Reported measurements

| compound | saturation magnetisation [T], measured |
|---|---|
| Y3Ga1.2Fe3.8O12 (Ia-3d, garnet, 293 K) | 0.01 |
| Fe4N (film, γ', 5 nm polycrystalline film on Si(100), 300 K) | 1.04 |
| Tm3Fe5O12 (Ia-3d, garnet, 298 K) | 0.138 |
| Y1.64Lu0.3Eu0.1Ca0.96Ge0.96Fe4.04O12 (garnet) | 0.014 |
| Ba4Ni1.4Co0.6Fe36O60 (film, U-type hexaferrite, PLD film on (0001) sapphire) | 0.36 |
| Ni (99% purity) | 0.6 |
| Y2Fe17 | 0.603 |
| Ni (0 K) | 0.652 |
| Ni0.8Cu0.2Fe2O4 (ceramic, commercial ferrite, nominal composition, may have minor additions) | 0.29 |
| MnFe2O4 (spinel, 293 K) | 0.49 |
| BaFe12O19 (film, M-type hexaferrite, 50 nm film on Al2O3(0001), annealed 60 min) | 0.427 |
| Fe3O4 (Fd-3m, magnetite, bulk sample) | 0.603 |
| Y3Fe4.5Co0.25Ge0.25O12 (film, garnet, approximate, from out-of-plane saturation field, 298 K) | 0.14 |
| MgFe2O4 (spinel) | 0.113 |
| Bi5Ti3FeO15 (Cmc21, film, Aurivillius, orthorhombic A21am, weak ferromagnetism, sol-gel film, 298 K) | 0.0063 |
| Y1.88Eu0.2Ca0.92Fe4.08Ge0.92O12 (film, garnet, epitaxial film, 298 K) | 0.0168 |
| Ni (99.8% purity, saturation flux density, 300 K) | 0.61 |
| Fe2O3 (γ (maghemite), bulk) | 0.503 |
| Fe (Im-3m, bcc, saturation flux density) | 2.16 |
| FePt (film, L1_0) | 1.332 |
| Ba2Co2Fe12O22 (Y-type, 293 K) | 0.232 |
| Fe (commercial iron ingot, saturation induction) | 2.16 |
| Co (film, 7 nm film on GaAs(001)) | 1.73 |
| Mn4N (film, epitaxial film on SrTiO3(001), 298 K) | 0.0892 |
| BaFe12O19 (powder, approximate, submicron recording particles) | 0.46 |
| Sr2FeMoO6 (tetragonal double perovskite, 298 K) | 0.251 |
| Fe0.66Co0.34 (35% Co, taken as weight percent) | 2.45 |
| Fe75B20Zr5 (amorphous) | 1.32 |
| MnSi (P213, B20, bulk) | 0.205 |
| Co (hexagonal) | 1.8 |
| Er (0 K) | 2.93 |
| Co0.7Zn0.3Fe2O4 (Fd-3m, polycrystal, spinel, 293 K) | 0.636 |